Values from experiment

- HoAs (Fm-3m, NaCl type): magnetic order (measured) antiferromagnetic
- RbMnF3 (Heisenberg): magnetic order (measured) antiferromagnetic
- Nd0.5Sr0.5MnO3: magnetic order (measured) antiferromagnetic
- CsCoCl3(H2O)2 (canted, linear chain): magnetic order (measured) antiferromagnetic